C (graphite, in the basal plane, 298 K) by measurement -> thermal conductivity 1960 W/(m K)
MgAl2O4 (ceramic, spinel, 3-10% porosity, 1273 K) by measurement -> thermal conductivity 5.4 W/(m K)